Reported measurements

composition, source, spontaneous polarisation [μC/cm²]
"SbSI (ferroelectric orthorhombic, along c)", lab-measured, 25
"Zn0.9Li0.1O (ceramic, wurtzite, partly oriented ceramic, sample-dependent, not corrected for orientation, 10 Hz, 298 K)", lab-measured, 0.52
"PbFe0.5Nb0.5O3 (perovskite, approximate)", lab-measured, 8
"LiNbO3 (R3c, along c)", lab-measured, 71
Pb0.68Ca0.32(Co0.5W0.5)0.04Ti0.96O3 (ceramic), lab-measured, 42
"BaTiO3 (bulk, 298 K)", lab-measured, 26
Bi2WO6, lab-measured, 42
"LiCuVO4 (extrapolated to 0 K, magnetically induced, along a)", lab-measured, 0.0043
"Bi4Ti3O12 (small component out of the a-b plane, approximate, along c)", lab-measured, 4
"Pb0.43Ba0.57Nb2O6 (tungsten bronze, maximum value)", lab-measured, 30
"NH4V(SO4)2(H2O)12 (alum, 114 K)", lab-measured, 1
Sn2P2S6 (298 K), lab-measured, 15
"Pb3MgNb2O9 (perovskite, may be a minimum value from hysteresis loops, 103 K)", lab-measured, 24
"BaBi4Ti4O15 (along a, 298 K)", lab-measured, 16
"Pb(Mg0.233Nb0.467Ti0.3)O3 (rhombohedral perovskite, remanent polarisation, [111]-poled single-domain state, along [111])", lab-measured, 41
MnWO4, lab-measured, 0.006
"Zn0.9Li0.1O (ceramic, wurtzite, corrected for preferred orientation of ceramic, 298 K)", lab-measured, 0.9
"SbSI (maximum value, 273 K)", lab-measured, 25
"BaTiO3 (tetragonal, 298 K)", lab-measured, 26
"BiMnO3 (film, [111] textured on SrTiO3, 122 K)", lab-measured, 2.21
"Ca2B6O11(H2O)5 (colemanite, 203 K)", lab-measured, 0.65
"GdMn2O5 (orthorhombic, along b)", lab-measured, 0.36
RbFe(MoO4)2 (P-3), lab-measured, 0.0005
"Bi0.6Pb0.4Fe0.6Ti0.4O3 (ceramic, saturation polarisation, at 30 Hz)", lab-measured, 22.5